Experimental results

C (graphite, in-plane stress, contraction along c, from compliances, in the basal plane) by measurement -> Poisson's ratio 0.34
Fe6N2 (ε) by measurement -> Poisson's ratio 0.32
SiC (ceramic, hot-pressed with about 2% alumina) by measurement -> Poisson's ratio 0.17
LiF (Fm-3m, rock salt, from stiffness constants, along [100]) by measurement -> Poisson's ratio 0.27
Nb0.05Ta0.95 (single-crystal cylinder, 2.6 K) by measurement -> Poisson's ratio 0.34
Sm (polycrystal, 300 K) by measurement -> Poisson's ratio 0.26
YbAl3 (polycrystal, hot-pressed) by measurement -> Poisson's ratio 0.18
Ni (Fm-3m, polycrystal, fcc, derived from measured elastic moduli) by measurement -> Poisson's ratio 0.32
Dy2SrAl2O7 by measurement -> Poisson's ratio 0.26